Values from experiment

[measured] Ar (solid, at 1 atm): melting point = 84 K